What is the band gap of UPd₂Si₂? It has none, as it is a metal.

UCu₅ is a metal (E_g = 0 eV).